Experimental results

By experiment, one obtains for Sb2Te3 a band gap of 0.21 eV.
Measurements on CuFeS2 (I-42d, chalcopyrite, approximate, n-type) yield a band gap of 0.5 eV.
By experiment, one obtains for CuGaSe2 (slightly Cu-poor, about 23% Cu, 300 K) a band gap of 1.65 eV.
Measurements on Hg0.7Cd0.3Te (77 K) yield a band gap of 0.24 eV.